Experimental results

formula & method & Seebeck coefficient [μV/K] \\
\hline
Ho (300 K) & experiment & -1.6 \\
Y (1000 K) & experiment & 2.9 \\
Bi2S3 (ceramic, 2.3e+16 carriers per cm³, undoped, n-type, 94.2% dense, 298 K) & experiment & -498 \\
Yb0.1Co4Sb12 (2e+20 carriers per cm³, filled skutterudite, nominal filling, 7.6% void occupancy found) & experiment & -177 \\
Ti (polycrystal, 80 K) & experiment & -3 \\
K (Im-3m, bcc, 273 K) & experiment & -12.7 \\
Cr (older Pb reference scale, 300 K) & experiment & 21.7 \\
Ta (173 K) & experiment & -1.1 \\
Pt (absolute, 1200 K) & experiment & -20.56 \\
U (α) & experiment & 5 \\
Pt (absolute thermopower, smoothed reference values, 673 K) & experiment & -12.39 \\
InSb (7e+13 carriers per cm³, n-type, high purity, 300 K) & experiment & -400 \\
Au (273 K) & experiment & 1.79 \\
VC0.39 (hexagonal) & experiment & 1.3 \\
BiCuSeO (P4/nmm, 1e+18 carriers per cm³, p-type, undoped, 298 K) & experiment & 349 \\
Ta (273 K) & experiment & -2.3 \\
Fe2VAl (full Heusler, approximate value, stoichiometric semimetal, 300 K) & experiment & 40 \\
Tl2GeTe5 (P4/mbm, 2e+19 carriers per cm³, tetragonal, p-type, undoped, 300 K) & experiment & 270 \\
Mo2B5 & experiment & -9.4 \\
Ni3Al (Pm-3m, L1_2, smoothed values, 300 K) & experiment & 5.4 \\
Bi2S2.91Cl0.09 (polycrystal, 2.2e+19 carriers per cm³, orthorhombic, n-type, textured, perpendicular to pressing direction, 298 K) & experiment & -114 \\
YC2 & experiment & -12 \\
CoSbS (1.5e+19 carriers per cm³, 2 at% Se added, n-type, 298 K) & experiment & -354 \\
Ta (older Pb reference scale, 273 K) & experiment & -2.2 \\